| compound | reflectance [%], experimental |
|---|---|
| Be (at 652.5 nm, 298 K) | 54 |
| Mn (at 579 nm) | 64 |
| Pb3Sb4S9 (robinsonite, visible) | 40 |
| CoAsS (cobaltite, visible light) | 53 |
| CuS (at 589.3 nm, strongly anisotropic, higher of two values) | 24 |
| Cu5Se4 (at 640 nm, athabascaite, R2, maximum for polarised light) | 24.2 |
| Ag (at 650 nm, polished surface, 293 K) | 95.5 |
| Cu3SnS4 (I-42m, at 440 nm, kuramite, polished section, natural mineral with minor Fe and Zn) | 25.2 |
| Al (film, at 600 nm, freshly evaporated) | 91.1 |
| Si (at 10600 nm, mainly polished surfaces, 298 K) | 30 |
| GaP (at 10000 nm) | 25 |
| Al (at 300 nm, 25 deg incidence, bright metal surface, 298 K) | 95 |
| Pd (at 1710 nm) | 79.3 |
| FeTiO3 (R-3, ilmenite, same for all visible colours) | 18 |
| Ag3AuSe2 (at 660 nm, fischesserite) | 34.7 |
| Pb2As2S5 (P21/m, at 400 nm, dufrenoysite, R1, lower of two polarisations) | 38.7 |